Gd
Bandgap: 0 eV

PbGd2Te4
Bandgap: 0.46 eV